- Cs2CoCl4 (Pnma, average in distorted tetrahedron, for Co-Cl): bond length (lab-measured) 2.23 Å
- NbI4 (α, apical iodine, for Nb-I): bond length (lab-measured) 2.69 Å
- NaAlSi3O8 (high albite (feldspar), mean of 4 bonds, T1m site, for (Al0.25Si0.75)-O): bond length (lab-measured) 1.642 Å
- Re3I9 (P21/m, longer of two Re-Re distances, for Re-Re): bond length (lab-measured) 2.507 Å
- CsVI3 (for V-I): bond length (lab-measured) 2.78 Å
- CuAgS (stromeyerite, trigonal Cu site, two bonds, for Cu-S): bond length (lab-measured) 2.25 Å
- Al9Mn3Si (P63/mmc, β (hP26), for Mn-Mn): bond length (lab-measured) 2.7 Å
- SrTiO3 (Pm-3m, cubic perovskite, for Sr-O): bond length (lab-measured) 2.76 Å
- SnTe (NaCl type, for Sn-Te): bond length (lab-measured) 3.14 Å
- FePO4 (heterosite, average Fe-O bond length, for Fe-O): bond length (lab-measured) 2.015 Å
- CuS (P63/mmc, covellite, Cu(1)-S(1), triangular site, for Cu-S): bond length (lab-measured) 2.1915 Å
- SbSBr (Pnma, for Sb-S): bond length (lab-measured) 2.473 Å
- NiTh (oP16, for Ni-Th): bond length (lab-measured) 2.68 Å
- ZnS (P63mc, wurtzite, single bond along c, for Zn-S, along c): bond length (lab-measured) 2.36 Å
- KAlSiO4 (P63, kalsilite, mean of T1 tetrahedron, for Al-O): bond length (lab-measured) 1.744 Å
- (NH4)5Mo2Cl9(H2O) (metal-metal bond in Mo2Cl8 ion, for Mo-Mo): bond length (lab-measured) 2.15 Å
- Nd (Im-3m, β, bcc, high-temperature phase, stable above 1135 K, for Nd-Nd): bond length (lab-measured) 3.58 Å
- FeS (P-62c, troilite, shortest of six different Fe-S bonds, for Fe-S): bond length (lab-measured) 2.359 Å
- Ga2O3 (C2/m, β, Ga(2)-O(1) bond, octahedral Ga, for Ga-O): bond length (lab-measured) 1.98 Å
- As4S3 (Pnma, dimorphite, shortest intramolecular, both modifications I and II, for As-S): bond length (lab-measured) 2.2 Å
- FeSbS (P21/c, arsenopyrite type, shortest of three, for Fe-Sb): bond length (lab-measured) 2.547 Å
- RbPO3 (mean of 7 neighbours, for Rb-O): bond length (lab-measured) 2.99 Å
- YTc2Cl8(H2O)9 (P4212, for Tc-Cl): bond length (lab-measured) 2.363 Å
- KPtCl3(NH3)(H2O) (Cmc21, for Pt-N): bond length (lab-measured) 2.042 Å